Q: What elastic constant C35 has been measured for SiO2 (coesite, 298 K)?
A: -39 GPa.